B10H14 (1s, relative to Fermi level, for B) | measured | core-level binding energy 188 eV